Values from experiment

NaCl (vacancy pair component, for Na, 823 to 1033 K) was studied experimentally, and its diffusion prefactor D0 equals 8.44 cm²/s. As measured, CaF2 (for F, 943 to 1223 K) is found to have a diffusion prefactor D0 of 19 cm²/s. Si (buried Sb layer, B-doped epitaxial layer and substrate, for Sb, 1423 to 1528 K) was studied experimentally, and its diffusion prefactor D0 equals 363 cm²/s. As measured, Pu (polycrystal, ε, for Co, 757 to 894 K) is found to have a diffusion prefactor D0 of 0.0014 cm²/s. As measured, Fe0.9968Mo0.0032 (polycrystal, paramagnetic, for Fe, 953 to 1173 K) is found to have a diffusion prefactor D0 of 15.5 cm²/s. Mo (bcc, for Mo, 1360 to 2773 K) was studied experimentally, and its diffusion prefactor D0 equals 8 cm²/s. Nb (bcc, for H) was studied experimentally, and its diffusion prefactor D0 equals 0.0005 cm²/s. Mg (P63/mmc, hcp (A3), for Mg, 733 to 893 K) was studied experimentally, and its diffusion prefactor D0 equals 1.01 cm²/s.